Q: What bulk modulus has been measured for KF (adiabatic)?
A: 32 GPa.

Q: What bulk modulus has been measured for LiCl (Fm-3m, NaCl type)?
A: 32 GPa.